Reported measurements

According to lab measurements, PbBi2Te2S2 (aleksite, trigonal) has a unit cell of c = 79.76 Å.
According to lab measurements, Hg3Te2UCl6 (monoclinic, 153 K) has a unit cell of a = 6.83 Å, b = 7.86 Å, c = 13.63 Å.